Experimental results

In the laboratory, Al2SiO4F2 (topaz, along c, 273 K) shows a linear thermal expansion coefficient of 5.19 10⁻⁶/K.
In the laboratory, Ce0.90Ho0.10O1.95 (Fm-3m, fluorite, average lattice expansion) shows a linear thermal expansion coefficient of 13 10⁻⁶/K.
According to lab measurements, Cu0.792Ni0.208 (19.5 wt% Ni, 273 to 313 K) has a linear thermal expansion coefficient of 14.7 10⁻⁶/K.
According to lab measurements, Bi (polycrystal, cast, 223 K) has a linear thermal expansion coefficient of 12.87 10⁻⁶/K.